Ni50Mn39Sn11 (after 4 week anneal at 1223 K, before lower-temperature anneal) | experimental | Curie temperature 140 K
YFe9.5Mo2.5 (I4/mmm, ThMn12 type) | experimental | Curie temperature 300 K